Reported measurements

Task: give the experimental result for ThB6 (Pm-3m, CaB6 type, heavy mass model, Th atoms only, room temperature to 1000 C, diffraction).
Answer: Debye temperature 245 K

Task: give the experimental result for Sn (metallic tin).
Answer: Debye temperature 200 K

Q: What Debye temperature has been measured for BaO (Fm-3m, rock salt, Hill average of single-crystal constants, elastic, 280 K)?
A: 296.4 K.

Task: give the experimental result for InSb (low-temperature limit, from 1-20 K heat capacity, calorimetric).
Answer: Debye temperature 200 K

Task: give the experimental result for Ag (moderate-temperature value).
Answer: Debye temperature 215 K

Task: give the experimental result for Hf28Nb8Ta8Ti28Zr28 (Im-3m, calorimetric).
Answer: Debye temperature 184 K

Task: give the experimental result for Al (Fm-3m, fcc, from zero-point energy of measured phonon spectrum, not from specific heat, 300 K).
Answer: Debye temperature 391 K

Q: What Debye temperature has been measured for Pt (calorimetric)?
A: 235 K.